In the laboratory, SiC (hexagonal, 300 K) shows a static permittivity of 10.
In the laboratory, SiC (P63mc, 6H, 300 K) shows a static permittivity of 9.66.
According to lab measurements, Ag2SO4(NH3)4 (P-421c, along c, 293 K) has a static permittivity of 5.29.
In the laboratory, Ba2Ti9O20 (microwave frequency, dielectric resonator material) shows a static permittivity of 40.
According to lab measurements, K0.45Na0.55NbO3 (ceramic, poled ceramic, eps11, free (constant stress), doped with 0.5 mol% K4CuNb8O23, 298 K) has a static permittivity of 425.
In the laboratory, Gd2O3 shows a static permittivity of 10.
According to lab measurements, AlN (ceramic, MHz range, substrate) has a static permittivity of 8.9.
According to lab measurements, MoS2 (2H, in the basal plane) has a static permittivity of 15.4.
According to lab measurements, NiNb2O6 (ceramic, at 6.5 GHz) has a static permittivity of 21.
According to lab measurements, ZnS (β) has a static permittivity of 8.3.
According to lab measurements, PbZr0.45Ti0.55O3 (ceramic, poled, along poling axis, along c) has a static permittivity of 450.
According to lab measurements, PbMg0.2267Nb0.4533Ti0.32O3 (K3, along poling axis) has a static permittivity of 4600.